Values from experiment

Measurements on Gd10Cl18C4 (for Gd) yield an effective paramagnetic moment of 8.1 μB.